Researchers measured K2Ge4O9 (at 589 nm, greatest principal value) and found that its refractive index is 1.8.

Researchers measured K2CuCl4(H2O)2 (P42/mnm, at 589 nm, mitscherlichite, artificial material, along c) and found that its refractive index is 1.6.

When LiNbO3 (along c) is measured, the refractive index is 2.2.

When GaSb (F-43m, zincblende) is measured, the refractive index is 3.8.

Researchers measured ZnO (P63mc, at 399.39 nm, wurtzite, near absorption edge, in the basal plane, 4.2 K) and found that its refractive index is 2.2.

When CdS (average, nominally visible light, 298 K) is measured, the refractive index is 2.5.

When Si3N4 (amorphous, film) is measured, the refractive index is 2.

Researchers measured MoSi2 (I4/mmm, at 1239.8 nm, C11b, along c) and found that its refractive index is 5.2.

When Rb2SeO4 (at 589 nm, orthorhombic, least principal value) is measured, the refractive index is 1.6.

When LiF (at 488 nm, 298 K) is measured, the refractive index is 1.4.

Researchers measured Ca2Al2.86Fe0.14Si3O13H (Pnma, at 589 nm, zoisite, natural, minor impurities, greatest principal value) and found that its refractive index is 1.7.

When (NH4)2GeF6 (at 589 nm, least principal value) is measured, the refractive index is 1.4.

Researchers measured CuIO3(OH) (Pnma, at 589 nm, salesite, greatest principal value) and found that its refractive index is 2.1.

When Ba2Al4(CO3)4(OH)8(H2O)3 (Pnma, at 589 nm, dresserite, greatest principal value) is measured, the refractive index is 1.6.

Researchers measured Mn2AsO4(OH) (P21/c, at 589 nm, sarkinite, least principal value) and found that its refractive index is 1.8.

Researchers measured Pt (at 10000 nm, 300 K) and found that its refractive index is 11.

When CuInTe2 (long-wavelength limit, 300 K) is measured, the refractive index is 3.

When (NH4)4Ce(SO4)4(H2O)2 (at 589 nm, middle principal value) is measured, the refractive index is 1.6.

When Gd2O3 (at 589 nm, C-type) is measured, the refractive index is 2.

When GaAs (at 10600 nm) is measured, the refractive index is 3.3.

Researchers measured CsI (at 53120 nm) and found that its refractive index is 1.6.

Researchers measured SrAl4O7 (C2/c, approximate, 0.7% Nd-doped laser crystal) and found that its refractive index is 1.6.

When NaAlSi3O8 (at 589 nm, high albite, greatest principal value) is measured, the refractive index is 1.5.

When CaF2 (mean index) is measured, the refractive index is 1.4.